Some typical values of the band-gap energy are 1.28 eV for YMnO₃ and 0 eV for B₄Ru₄Y.